## Co0.83Fe2.17O4
Experimental results
Curie temperature: 793 K

## CuCr2Se3Cl
Experimental results
Curie temperature: 383 K

## Sr0.9La0.1Fe10Al2O19 (P63/mmc, M-type hexaferrite)
Experimental results
Curie temperature: 617 K

## TmCo12B6
Experimental results
Curie temperature: 143.9 K

## La(Ni0.95Al0.05)13
Experimental results
Curie temperature: 169 K

## Sr3YCo4O10.5 (weak ferromagnetism)
Experimental results
Curie temperature: 340 K

## Pd0.955Co0.045
Experimental results
Curie temperature: 186 K

## TbAl2
Experimental results
Curie temperature: 119 K

## Ni2Mn1.36In0.64 (polycrystal, austenite, austenite phase, transforms to martensite on cooling)
Experimental results
Curie temperature: 324 K

## Au80V15Fe5
Experimental results
Curie temperature: 66 K

## SmFe4Sb12 (polycrystal, filled skutterudite, Sm filling about 0.95, high-pressure synthesis)
Experimental results
Curie temperature: 43 K

## Co2VO4
Experimental results
Curie temperature: 158 K

## YbFe2O4 (approximate; ferrimagnetic ordering, called Néel temperature)
Experimental results
Curie temperature: 250 K

## MgFe2O4
Experimental results
Curie temperature: 583 K

## Ni2Mn1.352In0.648 (polycrystal, cubic, austenite phase)
Experimental results
Curie temperature: 326 K

## GdRh2 (Fd-3m, powder, cubic Laves phase)
Experimental results
Curie temperature: 75 K